By experiment, one obtains for Bi0.55Pb0.45Ni0.275Ti0.725O3 (ceramic) a ferroelectric Curie temperature of 400 °C.
By experiment, one obtains for Ba0.95Ca0.05Ti0.95Zr0.04Sn0.01O3 (ceramic, perovskite) a ferroelectric Curie temperature of 104 °C.
By experiment, one obtains for PbZr0.95Ti0.05O3 (film, 350 nm thick film) a ferroelectric Curie temperature of 222 °C.
Measurements on Pb(Mg0.2367Nb0.4733Ti0.29)O3 (Mn-doped) yield a ferroelectric Curie temperature of 135 °C.